According to lab measurements, Ti0.6Nb0.4 has a Debye temperature of 225 K. In the laboratory, Cr (from specific heat near T = half the Debye temperature, calorimetric) shows a Debye temperature of 430 K.